Experimental results

compound	thermal conductivity (lab-measured) [W/(m K)]
Bi (lattice part, binary direction, approximate, along a, 80 K)	17
Gd2SiO5 (P21/c, monoclinic P)	3
BeO (ceramic, 99.5% pure, 298 K)	238
Al2O3 (ceramic, hot pressed, 298 K)	30